Values from experiment

## CdS (bulk macrocrystals)
Measured results
band gap: 2.42 eV

## CdTe (conduction-band minimum at Gamma, 298 K)
Measured results
band gap: 1.43 eV

## Cu2SnS1.2Se1.8
Measured results
band gap: 0.67 eV

## LiF (optical absorption)
Measured results
band gap: 13.7 eV

## SiC (β, approximate, 298 K)
Measured results
band gap: 2.4 eV

## YB66 (thermal gap from thermoelectric power, thermoelectric power vs temperature)
Measured results
band gap: 0.88 eV

## InSb (cubic, direct, 300 K)
Measured results
band gap: 0.18 eV

## Al0.49In0.51P (300 K)
Measured results
band gap: 2.3 eV

## InAs (polycrystal, direct, n = 5e16 to 2.5e18 cm-3, photoconductivity, 100 K)
Measured results
band gap: 0.4 eV

## K2CdSnS4 (monoclinic)
Measured results
band gap: 2.2 eV

## Al2Te3
Measured results
band gap: 2.4 eV

## CdTe (film, polycrystalline film)
Measured results
band gap: 1.45 eV